Experiments find that KAlSi3O8 (orthoclase (adularia), radio frequency, along c) has a static permittivity of 4.5. Experiment gives Sm2BaCu0.985Co0.015O5 (at 10.3 GHz) a static permittivity of 15.5. Experiment gives CsI (Pm-3m, CsCl structure, 300 K) a static permittivity of 6.56. Experiment gives BaTiO3 (ceramic, 1 um grain size, approximate, 298 K) a static permittivity of 4000. Experiment gives NH4Br (solid, at 100 MHz, 298 K) a static permittivity of 7.1. Experiments find that Pb0.45Ca0.55((Fe0.5Nb0.5)0.99Zr0.01)O3 (ceramic, at 3.8 GHz) has a static permittivity of 82.5. Experiments find that Lu2O3 (gate dielectric) has a static permittivity of 14. Experiment gives Nd2O3 (at 0.5 to 1.5 MHz, 293 K) a static permittivity of 19.7. Experiment gives (Bi0.5Na0.5)0.94Ba0.06TiO3 (film, tetragonally distorted perovskite, doped with 0.5 mol% CeO2 and 0.5 mol% La2O3, epitaxial film, at 1 MHz, zero bias, along [001]) a static permittivity of 480. Experiments find that Sr0.92Gd0.053Bi4Ti4O15 (ceramic, at 1 kHz, with 0.2 wt% Cr2O3 added) has a static permittivity of 156. Experiment gives Mg2.15Al4Si5O18 (ceramic, microwave frequency, Mg-excess nonstoichiometric, sintered at 1430 C) a static permittivity of 4.75. Experiment gives NaBr (Fm-3m, NaCl structure, at 1 MHz, 283 K) a static permittivity of 6.34. Experiments find that Ta2O5 (amorphous, film, anodic oxide, electrolytic capacitor dielectric) has a static permittivity of 25. Experiments find that GaSb (F-43m) has a static permittivity of 16.1. Experiments find that Pb5(PO4)3Cl (pyromorphite) has a static permittivity of 39. Experiment gives K0.44Na0.52Li0.04Nb0.84Ta0.10Sb0.06O3 (film, eps33, at 10 or 100 kHz) a static permittivity of 325. Experiments find that NaI (Fm-3m, NaCl structure, 75 K) has a static permittivity of 6.77. Experiments find that GaSb (F-43m, zinc blende, 300 K) has a static permittivity of 15.69. Experiment gives Pb0.4Ca0.6((Fe0.5Nb0.5)0.95Sn0.05)O3 (ceramic, microwave frequency) a static permittivity of 81. Experiment gives I2 (at 50 kHz to 50 MHz, along b) a static permittivity of 3. Experiment gives SiO2 (quartz, at 17 GHz, along c, 295 K) a static permittivity of 4.644. Experiment gives ZnO (film, constant stress (free), typical value, along c) a static permittivity of 10. Experiment gives Ca0.65La0.343Y0.007Ti0.65Al0.35O3 (ceramic, microwave frequency, sintered at 1500 C) a static permittivity of 45.8. Experiment gives ZnO (clamped, along c, 298 K) a static permittivity of 8.84. Experiment gives BaTiO3 (ceramic, approximate value, undoped, 298 K) a static permittivity of 1400. Experiments find that LiF has a static permittivity of 9.01. Experiment gives CdF2 (at 0.1-10 MHz, 300 K) a static permittivity of 8.33. Experiment gives NaCl (at lowest measured infrared frequency) a static permittivity of 5.9. Experiment gives ZnO (bulk material) a static permittivity of 7.77. Experiments find that KH2PO4 (tetragonal, clamped, along a) has a static permittivity of 42.5. Experiments find that Al2O3 (ceramic, approximate) has a static permittivity of 9.3. Experiments find that ZnGeP2 (neither constant stress nor constant strain, along a) has a static permittivity of 15.